Reported measurements

compound & method & formation enthalpy [kJ/mol] \\
\hline
NaWF6 & experiment & -2211 \\
RuS2 (298 K) & experiment & -206 \\
TiAl3 (300 K) & experiment & -145.6 \\
TaC (298 K) & experiment & -144.7 \\
ZrSiO4 (298 K) & experiment & -2033 \\
Mg3Si4O10(OH)2 (talc, 298 K) & experiment & -5897 \\
Ca6Al2(SO4)3(OH)12(H2O)7 (298 K) & experiment & -11530 \\
Mg3N2 & experiment & -463 \\
Ga2(SeO4)3(H2O)18 (298 K) & experiment & -7331.1 \\
SrSO3 (298 K) & experiment & -1177 \\
Zn(ClO4)2 (298 K) & experiment & -247.86 \\
TiN (298 K) & experiment & -336.6 \\